compound & method & bond length [Å] \\
\hline
KO3 (within the ozonide ion, for O-O) & experiment & 1.346 \\
K2Se (Fm-3m, antifluorite, for K-Se) & experiment & 3.33 \\
As (R-3m, A7, intra-layer, for As-As) & experiment & 2.516 \\
NbI4 (Cmc21, α, within paired Nb atoms along chain, for Nb-Nb) & experiment & 3.31 \\
CaS (Fm-3m, rock-salt, for Ca-S) & experiment & 2.85 \\
K2SnO3 (Pnma, shortest of several Sn-O distances, for Sn-O) & experiment & 1.89 \\
Tl2Mo6Te6 (P63/m, Tl2Mo6Se6 type, within Mo3 triangle, for Mo-Mo) & experiment & 2.653 \\
TiO2 (Pbca, brookite, Ti-O(Ib) bond, shortest, for Ti-O, 298 K) & experiment & 1.863 \\
CaCl2 (orthorhombic, deformed rutile, for Ca-Cl) & experiment & 2.73 \\
Y1.12Bi1.88Fe5O12 (Ia-3d, garnet, dodecahedral mixed site average, longer of two distances, for (Y,Bi)-O) & experiment & 2.493 \\
Cs2Ti4Nb6Cl18O6 (mean, apical (outer) Cl ligand, for Nb-Cl) & experiment & 2.583 \\
RbBr (for Rb-Br) & experiment & 3.465 \\